Reported measurements

When YbI2 (hexagonal) is measured, the density is 5.8 g/cm³.
Researchers measured Ag1.55Cu0.45S (jalpaite, tetragonal, form III, 298 K) and found that its density is 6.8455 g/cm³.
Researchers measured BeS (cubic, theoretical density) and found that its density is 2.37 g/cm³.
When Mo2C (cph (L'_3), 293 K) is measured, the density is 9.04 g/cm³.
When HKMg2B12O21(H2O)9 (C2/c, kaliborite) is measured, the density is 2.116 g/cm³.
Researchers measured CaB2O4 (Pccn, calciborite) and found that its density is 2.88 g/cm³.
When Fe2O3 (hematite) is measured, the density is 5.1 g/cm³.
Researchers measured UO2 (298 K) and found that its density is 10.97 g/cm³.
Researchers measured Mg(OH)2 (brucite, specific gravity of mineral) and found that its density is 2.39 g/cm³.
When Nb2AsC (211 MAX phase, theoretical density from lattice parameters) is measured, the density is 8.025 g/cm³.
When B2F4 (P21/c, monoclinic, calculated from unit cell) is measured, the density is 1.92 g/cm³.
When I2 (298 K) is measured, the density is 4.933 g/cm³.
When Te (rhombic (as listed), metallic) is measured, the density is 6.25 g/cm³.
When MoCl4 is measured, the density is 3.2 g/cm³.
Researchers measured GeS (Pnma, orthorhombic, calculated from the unit cell) and found that its density is 4.24 g/cm³.
Researchers measured Fe0.5Ni0.5Sb3 (Im-3, powder, CoAs3 type, directly measured, not X-ray density) and found that its density is 7.411 g/cm³.
When Sr(Cr0.5Sb0.5)O3 (perovskite-type) is measured, the density is 6.08 g/cm³.
When Ag (given as specific gravity) is measured, the density is 10.6 g/cm³.
Researchers measured PrSi2 (tetragonal) and found that its density is 5.64 g/cm³.
Researchers measured Ca5(PO4)3OH (hydroxyapatite, theoretical density) and found that its density is 3.16 g/cm³.
When CaWO4 (I41/a, scheelite, specific gravity of mineral) is measured, the density is 6 g/cm³.
Researchers measured Tl2HgGeSe4 (tetragonal, calculated from X-ray cell) and found that its density is 7.716 g/cm³.
When BaMn2Fe16O27 (P63/mmc, W-type) is measured, the density is 5.3 g/cm³.
When CdSnAs2 (298 K) is measured, the density is 5.66 g/cm³.